Reported measurements

composition & method & bond length [Å] \\
\hline
CaBe2N2 (shorter of two in-layer distances, for Be-N) & experiment & 1.632 \\
Ho (hcp, for Ho-Ho, 293 K) & experiment & 3.487 \\
Hf (P63/mmc, A3 (hcp), shorter of two near-neighbour distances, for Hf-Hf, 298 K) & experiment & 3.127 \\
(NH4)3SbS4 (I-43m, for Sb-S) & experiment & 2.35 \\
La (hcp, for La-La, 298 K) & experiment & 3.8 \\
BaTi0.92Ce0.08O3 (for Ti-O) & experiment & 2.021 \\
Bi2S3 (Pnma, bismuthinite, inner pyramid Bi to vertex S, shortest, for Bi-S) & experiment & 2.58 \\
KBrF4 (within square-planar BrF4- ion, for Br-F) & experiment & 1.89 \\
Ar (Fm-3m, fcc, for Ar-Ar) & experiment & 3.76 \\
Fe2MgO4 (Fd-3m, spinel, for Mg-O) & experiment & 2.02 \\
Ne (fcc, solid, zero pressure, for Ne-Ne) & experiment & 3.13 \\
TbN (Fm-3m, NaCl type (B1), for Tb-N) & experiment & 2.461 \\
Se (α, for Se-Se) & experiment & 2.32 \\
Ti2AlN (211 MAX phase, for Ti-Al, 10 K) & experiment & 2.837 \\
Al2TiO5 (Cmcm, tialite, M2 site, shortest distance, for Al-O) & experiment & 1.808 \\
S(CN)2 (for C-S) & experiment & 1.74 \\